Rh2S3 (Eg = 0.8 eV) is a semiconductor. AsSBr has a wider band gap (2.5 eV) than TlGaS2 (2.45 eV). KInSn2S6 possesses a band gap of 2.17 eV. With a band gap of 1.5 eV, AgPbSbS3 is a semiconductor. The band gap in Ga4Pb4GeS12 amounts to 2.35 eV.